Reported measurements

Pb0.12Sn0.88Te (7.5e+20 carriers per cm³, p-type, 77 K) | measured | electronic permittivity 39
CuInTe2 | measured | electronic permittivity 9.3
RbCl (square of refractive index) | measured | electronic permittivity 2.2
Ga2O3 (β) | measured | electronic permittivity 3.57
CdS | measured | electronic permittivity 5.38
Ga2O3 (β) | measured | electronic permittivity 3.9
SrO (from n squared) | measured | electronic permittivity 3.3
KF (4 K) | measured | electronic permittivity 1.85